| composition | zone-centre TO phonon [THz], measured |
|---|---|
| Sn (Fd-3m, α, 90 K) | 6 |
| InAs (at helium temperature, 4 K) | 6.562 |
| GaAs (cubic) | 8.06 |
| GaP | 10.96 |